CaCO3 (calcite) was studied experimentally, and its density equals 2.72 g/cm³.
CoAs2 was studied experimentally, and its density equals 7.2 g/cm³.